Experiments find that Dy2O3 (298 K) has a formation enthalpy of -1863.1 kJ/mol.